Laboratory data

V4O7 (metallic phase above the metal-semiconductor transition, rounded characteristic value) | measured | Seebeck coefficient -10 μV/K
Tm (500 K) | measured | Seebeck coefficient 2.7 μV/K
Pt (80 K) | measured | Seebeck coefficient 5.5 μV/K
W (older Pb reference scale, 300 K) | measured | Seebeck coefficient 1.5 μV/K
Al (273 K) | measured | Seebeck coefficient -1.6 μV/K
Ta (older Pb reference scale, 200 K) | measured | Seebeck coefficient -1.5 μV/K
TiP | measured | Seebeck coefficient -11 μV/K
VO2 (high-temperature, metallic phase, above transition, in the basal plane) | measured | Seebeck coefficient -21 μV/K
LaB6 (ceramic, sintered, 298 K) | measured | Seebeck coefficient -5 μV/K
Nb3B2 | measured | Seebeck coefficient -9.7 μV/K
Bi (averaged over 0 to 100 C, 273 to 373 K) | measured | Seebeck coefficient -79 μV/K
Y2C3 | measured | Seebeck coefficient -6.4 μV/K
La (older Pb reference scale, 150 K) | measured | Seebeck coefficient 0.4 μV/K
Cu (273 K) | measured | Seebeck coefficient 1.5 μV/K
Cu3AsSe4 (2.7e+18 carriers per cm³, sphalerite) | measured | Seebeck coefficient 120 μV/K
Bi (in the basal plane, 273 K) | measured | Seebeck coefficient -53 μV/K
Mg (273 K) | measured | Seebeck coefficient -1.4 μV/K
ZrN0.85 | measured | Seebeck coefficient -5.2 μV/K
Pb (300 K) | measured | Seebeck coefficient -1 μV/K
ThO2 (1.9e+15 carriers per cm³, p-type, 0.1 atm oxygen, carrier density inferred from Seebeck, 1273 K) | measured | Seebeck coefficient 1400 μV/K
Tl5Te3 (I4/mcm, tetragonal, semimetallic, 298 K) | measured | Seebeck coefficient 25 μV/K
Sc (1500 K) | measured | Seebeck coefficient 10 μV/K
Cr3Ge | measured | Seebeck coefficient 11 μV/K
Fe (older Pb reference scale, 273 K) | measured | Seebeck coefficient 15 μV/K
Au (older Pb reference scale, 300 K) | measured | Seebeck coefficient 1.9 μV/K
ZrN0.82 | measured | Seebeck coefficient -4.9 μV/K
YC2 | measured | Seebeck coefficient -4.9 μV/K
Ni0.76Al0.24 (800 K) | measured | Seebeck coefficient -0.4 μV/K
Tb (magnon drag peak, along c, 18 K) | measured | Seebeck coefficient -1.8 μV/K
TaGe2 | measured | Seebeck coefficient 11 μV/K
Au (300 K) | measured | Seebeck coefficient 1.9 μV/K
Ag (older Pb reference scale, 100 K) | measured | Seebeck coefficient 0.73 μV/K